Experiments find that CrMnFeCoNi (mean over all elements, from Arrhenius plot of trapping rate) has a vacancy formation energy of 1.7 eV.
Experiments find that Al (fcc) has a vacancy formation energy of 0.65 eV.
Experiments find that Ag has a vacancy formation energy of 1 eV.
Experiments find that NiTi (polycrystal, austenite, missing element (Ni or Ti) not identified; annealed commercial sheet) has a vacancy formation energy of 0.77 eV.
Experiments find that Cu (monovacancy, trapping model analysis) has a vacancy formation energy of 1.2 eV.
Experiment gives Cu a vacancy formation energy of 1.4 eV.
Experiment gives Mo a vacancy formation energy of 3.2 eV.
Experiment gives Pt (Fm-3m, fcc) a vacancy formation energy of 1.5 eV.
Experiments find that Ta has a vacancy formation energy of 2.9 eV.
Experiment gives La0.6Sr0.4Co0.8Fe0.2O3 (perovskite, apparent enthalpy from Arrhenius plot of equilibrium vacancy concentration in air, for O) a vacancy formation energy of 0.62 eV.
Experiment gives Mg (P63/mmc, hcp, one of two values listed) a vacancy formation energy of 0.89 eV.
Experiments find that W (Im-3m, bcc) has a vacancy formation energy of 4 eV.
Experiment gives Cu (fcc, for Cu) a vacancy formation energy of 1.3 eV.
Experiment gives Ni (Fm-3m, fcc) a vacancy formation energy of 1.6 eV.
Experiment gives Pt (fcc) a vacancy formation energy of 1.5 eV.
Experiments find that Na (bcc) has a vacancy formation energy of 0.39 eV.
Experiments find that Cd has a vacancy formation energy of 0.38 eV.
Experiments find that Nb (Im-3m, bcc) has a vacancy formation energy of 2.7 eV.
Experiments find that Cd (hcp) has a vacancy formation energy of 0.46 eV.